Task: give the experimental result for B4C (ceramic, 3% porosity, 1600 K).
Answer: thermal conductivity 10.8 W/(m K)

Task: give the experimental result for Al (smoothed by polynomial fit in temperature, 934 K).
Answer: thermal conductivity 206.66 W/(m K)

Task: give the experimental result for V2O5 (298 K).
Answer: thermal conductivity 4.4 W/(m K)

Task: give the experimental result for KI (typical, depends on purity and specimen size, 0.8 K).
Answer: thermal conductivity 50 W/(m K)

Q: What thermal conductivity has been measured for NbC (773 K)?
A: 22 W/(m K).

Task: give the experimental result for Al2O3 (ceramic, 99.7% alumina, bulk density 3.88 g/cm3, 673 K).
Answer: thermal conductivity 14.8 W/(m K)

Q: What thermal conductivity has been measured for LaPO4 (973 K)?
A: 1.8 W/(m K).

Q: What thermal conductivity has been measured for TiN (cubic)?
A: 22 W/(m K).

Q: What thermal conductivity has been measured for ZrC?
A: 30 W/(m K).

Q: What thermal conductivity has been measured for InSb (n-type thermoelectric material, 773 K)?
A: 7.5 W/(m K).

Q: What thermal conductivity has been measured for Al2O3 (polycrystal, 1273 K)?
A: 6 W/(m K).

Q: What thermal conductivity has been measured for Si (293 K)?
A: 153 W/(m K).

Q: What thermal conductivity has been measured for FeSi2 (polycrystal, β, nanograined, ball-milled and hot-pressed, 298 K)?
A: 4.5 W/(m K).

Task: give the experimental result for Zn (pure, 373.15 K).
Answer: thermal conductivity 109.9 W/(m K)

Task: give the experimental result for SiC (polycrystal, CVD, typical value, process dependent).
Answer: thermal conductivity 198 W/(m K)

Task: give the experimental result for Y3Al5O12 (0.9% Nd-doped, 473 K).
Answer: thermal conductivity 6.7 W/(m K)